{"formula": "Y2O3 (ceramic, 0.5-4% porosity, 800 K)", "source": "experimental", "thermal conductivity [W/(m K)]": 3}
{"formula": "Sn (173 K)", "source": "experimental", "thermal conductivity [W/(m K)]": 74.4}
{"formula": "Si0.7Ge0.3 (lattice part, n-type and p-type)", "source": "experimental", "thermal conductivity [W/(m K)]": 5}
{"formula": "Tb3Ga5O12 (ceramic, garnet, approximate value)", "source": "experimental", "thermal conductivity [W/(m K)]": 4.94}
{"formula": "Ba (Im-3m, BCC, 298 K)", "source": "experimental", "thermal conductivity [W/(m K)]": 18}
{"formula": "Cu0.581Ni0.419 (constantan, nominal 60Cu-40Ni by weight, 373 K)", "source": "experimental", "thermal conductivity [W/(m K)]": 26.7}
{"formula": "UO2 (150 K)", "source": "experimental", "thermal conductivity [W/(m K)]": 7.7}
{"formula": "TiN (ceramic, cubic, 1773 K)", "source": "experimental", "thermal conductivity [W/(m K)]": 67.8}
{"formula": "NbB2 (1300 K)", "source": "experimental", "thermal conductivity [W/(m K)]": 23.5}
{"formula": "Cd (293 K)", "source": "experimental", "thermal conductivity [W/(m K)]": 104}
{"formula": "Si (lattice part, doped to Seebeck coefficient of 200 uV/K, 298 K)", "source": "experimental", "thermal conductivity [W/(m K)]": 113}
{"formula": "BP", "source": "experimental", "thermal conductivity [W/(m K)]": 490}